## NH4Cl (P-43m, low-temperature ordered cubic (CsCl-type), translational F2 mode, low-temperature phase)
Experimental results
zone-centre TO phonon: 188 cm⁻¹

## AlAs
Experimental results
zone-centre TO phonon: 361 cm⁻¹

## InSb0.996Bi0.004 (film, InSb-like mode, approximate peak position, 298 K)
Experimental results
zone-centre TO phonon: 180 cm⁻¹

## Si (TO and LO degenerate at zone centre, 305 K)
Experimental results
zone-centre TO phonon: 519 cm⁻¹